Values from experiment

Q: What refractive index has been measured for PbGeO3 (at 633 nm, along X)?
A: 2.

Q: What refractive index has been measured for NaCaB5O9(H2O)5 (P21/c, at 589 nm, probertite, middle principal value)?
A: 1.5.

Q: What refractive index has been measured for NaCaB5O9(H2O)8 (P-1, at 589 nm, ulexite, least principal value)?
A: 1.5.

Task: give the experimental result for WO3 (at 2000 nm, probably evaporated film).
Answer: refractive index 2

Q: What refractive index has been measured for PbMoO4 (at 633 nm)?
A: 2.4.

Task: give the experimental result for CaFeSiO4 (Pnma, at 589 nm, kirschsteinite, olivine type, synthetic, middle principal value).
Answer: refractive index 1.7

Task: give the experimental result for Ca2ZnSi2O7 (at 589 nm, middle principal value).
Answer: refractive index 1.7

Q: What refractive index has been measured for BeF2 (at 589 nm)?
A: 1.3.

Task: give the experimental result for SiO2 (amorphous, film, at 633 nm).
Answer: refractive index 1.5

Task: give the experimental result for BaMgF4 (at 530 nm, along a).
Answer: refractive index 1.5

Q: What refractive index has been measured for SiO2 (at 632.8 nm)?
A: 1.5.

Task: give the experimental result for CdGeAs2 (at 5300 nm, along c, 293 K).
Answer: refractive index 3.6

Task: give the experimental result for Si3N4 (amorphous, at 827 nm).
Answer: refractive index 2

Q: What refractive index has been measured for KCr(SO4)2(H2O)12 (at 486.1 nm, alum)?
A: 1.5.

Q: What refractive index has been measured for Fe2(TeO3)3(H2O)2 (at 589 nm, emmonsite, middle principal value)?
A: 2.1.

Task: give the experimental result for Al2O3 (R-3c, at 700 nm, α, corundum (ruby), ruby, about 0.05% Cr2O3, in the basal plane).
Answer: refractive index 1.8

Task: give the experimental result for Ca3SiO5 (alite).
Answer: refractive index 1.7

Task: give the experimental result for Pb3(PO4)2 (at 589 nm, hexagonal, in the basal plane).
Answer: refractive index 2

Q: What refractive index has been measured for (PbMg0.3333Nb0.6667O3)0.62(PbTiO3)0.38 (at 1550 nm, tetragonal, in the basal plane, 294 K)?
A: 2.5.

Task: give the experimental result for FePO4(H2O)2 (at 589 nm, phosphosiderite, single listed value).
Answer: refractive index 1.7

Task: give the experimental result for Pt(NH3)2(NO2)2(OH)2 (isomer with NH3 trans to NO2, middle principal value).
Answer: refractive index 1.8

Task: give the experimental result for MgSiO3 (at 589 nm, enstatite, trace Fe, greatest principal value).
Answer: refractive index 1.7

Task: give the experimental result for CsBr (at 2000 nm, 300 K).
Answer: refractive index 1.7

Task: give the experimental result for BaAl2Si3O10(H2O)3 (P21212, at 589 nm, edingtonite, greatest principal value).
Answer: refractive index 1.6

Task: give the experimental result for H2O (at 589 nm, ice, mean of principal indices).
Answer: refractive index 1.3

Q: What refractive index has been measured for YVO4 (I41/amd, at 1550 nm, zircon, in the basal plane)?
A: 1.9.

Task: give the experimental result for GaAs (at 625 nm).
Answer: refractive index 3.9

Task: give the experimental result for Zn3AgInS5 (at 639 nm, in the basal plane, 298 K).
Answer: refractive index 2.4

Task: give the experimental result for ZnS (at 12000 nm, Irtran 2 material, 293 K).
Answer: refractive index 2.2

Task: give the experimental result for Na0.4Ca0.6Al1.6Si2.4O8 (at 589 nm, labradorite, greatest principal value).
Answer: refractive index 1.6

Task: give the experimental result for BaTiO3 (ceramic, at 2200 nm, 298 K).
Answer: refractive index 2.4

Task: give the experimental result for AlN.
Answer: refractive index 2.2